Laboratory data

Q: What density has been measured for Ga1.75In0.25Se3 (F-43m, sphalerite)?
A: 5.3 g/cm³.

Task: give the experimental result for Ag0.5Pb1.75GeSeS3 (cubic, calculated from lattice parameter).
Answer: density 6.2 g/cm³

Task: give the experimental result for SiO2 (middle tridymite (hexagonal), intermediate form, stable 117-163 C).
Answer: density 2.2 g/cm³

Q: What density has been measured for AuH(NO3)4(H2O)3 (triclinic)?
A: 2.8 g/cm³.

Q: What density has been measured for Sr (initial density of shock samples)?
A: 2.6 g/cm³.

Task: give the experimental result for Na3AsO4(H2O)12.
Answer: density 1.7 g/cm³

Q: What density has been measured for CO2 (solid, dry ice, 194.65 K)?
A: 1.6 g/cm³.

Q: What density has been measured for Po (α, cubic)?
A: 9.2 g/cm³.